Reported measurements

Cr (isotropic, derived from tabulated elastic moduli) | lab-measured | longitudinal speed of sound 6608 m/s
Fe (Im-3m, bcc) | lab-measured | longitudinal speed of sound 5800 m/s
Pt (298 K) | lab-measured | longitudinal speed of sound 3900 m/s
Bi12GeO20 (point group 23) | lab-measured | longitudinal speed of sound 3340 m/s
Ni (polycrystal, soft) | lab-measured | longitudinal speed of sound 5610 m/s
Al (bulk material) | lab-measured | longitudinal speed of sound 6420 m/s
SiO2 (quartz, along a) | lab-measured | longitudinal speed of sound 5730 m/s
ZnO (piezoelectric thickness mode, along c) | lab-measured | longitudinal speed of sound 6400 m/s